Experimental results

[experimental] Ag (high temperature, near melting point): mean surface energy = 1.14 J/m²
[experimental] Al2O3 (corundum, 2123 K): mean surface energy = 0.905 J/m²
[experimental] Bi (approximate value, 523 K): mean surface energy = 0.55 J/m²
[experimental] In (high temperature, printed temperature unit doubtful): mean surface energy = 0.674 J/m²
[experimental] Fe (δ, reported as surface stress, near melting point, in Ar, 1673 to 1808 K): mean surface energy = 1.95 J/m²
[experimental] Cd (573 K): mean surface energy = 0.67 J/m²
[experimental] Al (Fm-3m, fcc, average orientation): mean surface energy = 0.98 J/m²
[experimental] CaCO3 (powder, filler surface in air, sum of dispersion and polar components): mean surface energy = 0.2079 J/m²
[experimental] Ni (in argon): mean surface energy = 1.725 J/m²
[experimental] Ni (surface tension of solid, 1488 K): mean surface energy = 2.385 J/m²
[experimental] Co (at melting point): mean surface energy = 1.95 J/m²
[experimental] Ca(OH)2 (powder, internal surface energy, not surface free energy, 298 K): mean surface energy = 1.18 J/m²
[experimental] ZrC (1373 K): mean surface energy = 0.73 J/m²
[experimental] Fe (δ, surface tension of solid, 1723 K): mean surface energy = 2.22 J/m²
[experimental] Fe (polycrystal): mean surface energy = 2.452 J/m²
[experimental] Fe (generally measured just below the melting point): mean surface energy = 2.1 J/m²
[experimental] Ca(OH)2 (powder, surface enthalpy from heat of dissolution of powder, 296 K): mean surface energy = 1.18 J/m²
[experimental] SiO2 (amorphous, surface enthalpy from heat of solution, dried silica gel, 296 K): mean surface energy = 0.259 J/m²
[experimental] W (bcc, best value, extrapolated to 0 K, 0 K): mean surface energy = 3.07 J/m²
[experimental] Ag (at the melting point): mean surface energy = 1.1 J/m²
[experimental] Al2O3 (1273 K): mean surface energy = 1 J/m²
[experimental] Zn (at the melting point): mean surface energy = 0.83 J/m²
[experimental] Pb (590 K): mean surface energy = 0.62 J/m²
[experimental] MgO (powder, surface free energy, from heat of solution and heat capacities, 0 K): mean surface energy = 1.04 J/m²